Ti (P63/mmc, α (hcp), for H) | measured | activation energy of diffusion 52 kJ/mol
Fe (Im-3m, polycrystal, δ, for Ni, 1748 to 1767 K) | measured | activation energy of diffusion 268 kJ/mol
Zr (β, high-energy term of two-exponential fit, for Mo, 1173 to 1873 K) | measured | activation energy of diffusion 286 kJ/mol
Ca (bcc, for Ca, 773 to 1073 K) | measured | activation energy of diffusion 161 kJ/mol
Zn (for Au, in the basal plane, 620 to 688 K) | measured | activation energy of diffusion 124 kJ/mol
Pd (Fm-3m, fcc, for D) | measured | activation energy of diffusion 24 kJ/mol
TiO2 (in air, for Ti, along a) | measured | activation energy of diffusion 203 kJ/mol
Ni3Al (for Nb) | measured | activation energy of diffusion 476 kJ/mol
ZnO (for Zn, 1183 to 1443 K) | measured | activation energy of diffusion 310 kJ/mol
Zr (polycrystal, for Cr, 1218 to 1518 K) | measured | activation energy of diffusion 138 kJ/mol
TiAl (P4/mmm, polycrystal, L1_0, fit below 1470 K, for Ti) | measured | activation energy of diffusion 261 kJ/mol
Si (for Si, 1373 to 1573 K) | measured | activation energy of diffusion 496 kJ/mol
Nb (bcc, for Nb) | measured | activation energy of diffusion 401 kJ/mol
Co0.798Ni0.202 (for Co, 1118 to 1261 K) | measured | activation energy of diffusion 308 kJ/mol
Fe0.8512Ni0.1488 (polycrystal, for Ni, 1433 to 1663 K) | measured | activation energy of diffusion 316 kJ/mol
Au (for Fe, 700 to 950 K) | measured | activation energy of diffusion 174 kJ/mol
Ni3Sn2 (B8 type, high-temperature, intrinsic diffusivity, for Sn) | measured | activation energy of diffusion 290 kJ/mol
Zr0.85Mo0.15 (polycrystal, for Zr, 1473 to 1773 K) | measured | activation energy of diffusion 224 kJ/mol
SiO2 (β quartz, H-D exchange with H2O at 2.5 MPa, for H, along c, 973 to 1173 K) | measured | activation energy of diffusion 176 kJ/mol
Y3Fe5O12 (for O, 1073 to 1373 K) | measured | activation energy of diffusion 322 kJ/mol
Ni (for Fe, 1478 to 1669 K) | measured | activation energy of diffusion 269 kJ/mol
Hf (polycrystal, β, host contains 3 wt.% Zr, for N, 2103 to 2383 K) | measured | activation energy of diffusion 124 kJ/mol
Co0.891Ni0.109 (for Co, 1137 to 1321 K) | measured | activation energy of diffusion 281 kJ/mol
FeO (for Fe, 873 to 1183 K) | measured | activation energy of diffusion 105 kJ/mol